{"formula": "Ba5MnV2F18 (tetragonal)", "source": "experimental", "unit cell": "a = 20.577 Å, c = 15.388 Å"}
{"formula": "Mn2N0.98 (powder, ζ-Fe2N type, 290 K)", "source": "experimental", "unit cell": "a = 5.668 Å, b = 4.909 Å, c = 4.537 Å"}
{"formula": "CaZrTi2O7 (zirconolite)", "source": "experimental", "unit cell": "a = 12.446 Å"}
{"formula": "FeP4 (monoclinic, 298 K)", "source": "experimental", "unit cell": "a = 4.619 Å, b = 13.67 Å, c = 7.002 Å"}
{"formula": "GdAl (Pm-3m, CsCl type)", "source": "experimental", "unit cell": "a = 3.721 Å"}
{"formula": "NaBH4 (tetragonal, body-centred cell, 78 K)", "source": "experimental", "unit cell": "a = 4.354 Å, c = 5.907 Å"}
{"formula": "Bi4Ti3O12", "source": "experimental", "unit cell": "a = 5.408 Å, b = 5.444 Å, c = 32.84 Å"}
{"formula": "TlPrTe2 (R-3m, α-NaFeO2 type)", "source": "experimental", "unit cell": "a = 4.59 Å, c = 24.23 Å"}
{"formula": "PbO2 (tP6)", "source": "experimental", "unit cell": "a = 4.96 Å"}
{"formula": "BaZrO3 (cubic cell)", "source": "experimental", "unit cell": "a = 4.193 Å"}
{"formula": "Li3Ti2(PO4)3 (R-3, powder, Nasicon type, 298 K)", "source": "experimental", "unit cell": "a = 8.383 Å, c = 22.873 Å"}
{"formula": "LaFeO3 (orthorhombic)", "source": "experimental", "unit cell": "a = 5.563 Å"}
{"formula": "TaP2 (NbAs2 type)", "source": "experimental", "unit cell": "a = 8.861 Å, b = 3.268 Å, c = 7.488 Å"}
{"formula": "Ru2MnSb (Fm-3m, L21, 298 K)", "source": "experimental", "unit cell": "a = 6.201 Å"}
{"formula": "Sr(Mn0.5Re0.5)O3 ((NH4)3FeF6 type)", "source": "experimental", "unit cell": "a = 8.01 Å"}
{"formula": "Ti66.6Al21.5Nb10.2Si1.7 (P63/mmc, α2, phase within two-phase alloy, composition by EDS, along c)", "source": "experimental", "unit cell": "c = 4.65 Å"}
{"formula": "C (Fd-3m, powder, diamond, heavily boron-doped, lower-boron phase, with vacancies, 293 K)", "source": "experimental", "unit cell": "a = 3.57 Å"}
{"formula": "Ce2Fe23B3 (I-43d, 298 K)", "source": "experimental", "unit cell": "a = 14.14 Å"}
{"formula": "Rb2PdBr6", "source": "experimental", "unit cell": "a = 10.38 Å"}
{"formula": "Ca(H2PO4)2 (triclinic)", "source": "experimental", "unit cell": "a = 7.558 Å, b = 8.253 Å, c = 5.55 Å"}
{"formula": "AuBe5 (AuBe5 type)", "source": "experimental", "unit cell": "a = 6.7 Å"}
{"formula": "Au2Bi (Fd-3m, maldonite)", "source": "experimental", "unit cell": "a = 7.971 Å"}
{"formula": "SiO2 (hexagonal)", "source": "experimental", "unit cell": "a = 4.9 Å, c = 5.39 Å"}
{"formula": "Tl2Ba2CuO6 (polycrystal, 2201, oxygen-variable, furnace cooled in air, then Ar annealed at 450 C)", "source": "experimental", "unit cell": "a = 5.462 Å, b = 5.474 Å, c = 23.26 Å"}
{"formula": "NbC0.77H0.41 (fcc)", "source": "experimental", "unit cell": "a = 4.436 Å"}
{"formula": "CuAl2 (θ' (tetragonal), metastable precipitate in Al-Cu alloy, composition close to CuAl2)", "source": "experimental", "unit cell": "a = 4.04 Å, c = 5.8 Å"}
{"formula": "EuBa2Cu3O7 (123, O7-delta)", "source": "experimental", "unit cell": "a = 3.897 Å, b = 3.838 Å, c = 11.707 Å"}
{"formula": "ZnO2 (cubic)", "source": "experimental", "unit cell": "a = 4.871 Å"}
{"formula": "Fe0.944O (Fm-3m, rock-salt)", "source": "experimental", "unit cell": "a = 4.3 Å"}
{"formula": "TiGe (orthorhombic)", "source": "experimental", "unit cell": "a = 3.81 Å, b = 5.23 Å, c = 6.83 Å"}
{"formula": "TmSBr (FeOCl type)", "source": "experimental", "unit cell": "a = 5.29 Å, b = 3.99 Å, c = 8.08 Å"}
{"formula": "TlCu7S4 (I-4)", "source": "experimental", "unit cell": "a = 10.18 Å, c = 3.859 Å"}